{"formula": "KCl (from single-crystal elastic constants, 200 K)", "source": "experimental", "bulk modulus [GPa]": 18.5}
{"formula": "Ti0.76Al0.24 (P63/mmc, α2)", "source": "experimental", "bulk modulus [GPa]": 133}
{"formula": "PbBi2S4 (Pnma, galenobismutite)", "source": "experimental", "bulk modulus [GPa]": 43.9}
{"formula": "LiIO3 (hexagonal, adiabatic, Hill average of single-crystal elastic constants, 298 K)", "source": "experimental", "bulk modulus [GPa]": 37.01}
{"formula": "Rb3C60", "source": "experimental", "bulk modulus [GPa]": 18.3}
{"formula": "La", "source": "experimental", "bulk modulus [GPa]": 24.5}
{"formula": "Mg3Si4O10(OH)2 (talc)", "source": "experimental", "bulk modulus [GPa]": 41}
{"formula": "B13N2 (pressure derivative fixed at 4, 300 K)", "source": "experimental", "bulk modulus [GPa]": 200}
{"formula": "ZnAl2O4 (Fd-3m, powder, spinel, isothermal, 2nd-order Birch-Murnaghan fit, K'=4 fixed, 900 K)", "source": "experimental", "bulk modulus [GPa]": 154}
{"formula": "H2 (P63/mmc, hcp, 75% ortho-H2, 4.2 K)", "source": "experimental", "bulk modulus [GPa]": 0.2}
{"formula": "Cu (fcc, adiabatic)", "source": "experimental", "bulk modulus [GPa]": 134}
{"formula": "LiI (Fm-3m, NaCl type, mean cation polyhedral modulus, equals crystal's by symmetry)", "source": "experimental", "bulk modulus [GPa]": 18.8}